- KAlSi3O8 (orthoclase, natural Or94 grains in alkali salt fluid, cylindrical model, for K, 1073 K): diffusion coefficient (measured) 2.1e-13 cm²/s
- PdH0.70 (β (α'), approximate value, for H, 298 K): diffusion coefficient (measured) 1.5e-07 cm²/s
- NaAlSi3O8 (albite, for Na, 973 K): diffusion coefficient (measured) 1e-11 cm²/s
- Cr2O3 (lattice diffusion, oxygen activity 1e-13, for Cr, 1373 K): diffusion coefficient (measured) 2.7e-18 cm²/s
- Pb (starting concentration 3 at% In, for In, 525 K): diffusion coefficient (measured) 3.5e-11 cm²/s
- Cu1.89Se (interdiffusion against Cu1.89Ag0.05Se, for Ag, 438 K): diffusion coefficient (measured) 1.6e-06 cm²/s
- La0.9Sr0.1FeO3 (tracer, oxygen-deficient (3-delta), pO2 6.5 kPa, for O, 1173 K): diffusion coefficient (measured) 3e-09 cm²/s
- Ni2Si (polycrystal, orthorhombic, volume diffusion, Ge tracer used in lieu of Si, for Ge, 1123 K): diffusion coefficient (measured) 7.5e-13 cm²/s
- Pb (fcc, 2 at% Mg, for Mg, 543 K): diffusion coefficient (measured) 1.3e-09 cm²/s
- Al (chemical diffusion from 1.88 at.% Si alloy, for Si, 783 K): diffusion coefficient (measured) 2e-09 cm²/s
- Cr0.092Ni0.79Co0.118 (fcc, main ternary interdiffusion coefficient, Co solvent-fixed frame, for Ni, 1573 K): diffusion coefficient (measured) 7.4e-10 cm²/s
- Si (nearly intrinsic, for Si, 1451 K): diffusion coefficient (measured) 4.6e-14 cm²/s